Values from experiment

## SO2 (approximate value)
Lab-measured results
melting point: 200 K

## TlTe (I4/mcm, tetragonal)
Lab-measured results
melting point: 573 K

## Fe (δ, bcc)
Lab-measured results
melting point: 1809 K

## BaCl2
Lab-measured results
melting point: 1223 K

## Be (Im-3m, β, bcc)
Lab-measured results
melting point: 1560 K

## Tl
Lab-measured results
melting point: 576.3 K

## Hf
Lab-measured results
melting point: 2490 K

## Be (approximate)
Lab-measured results
melting point: 1555 K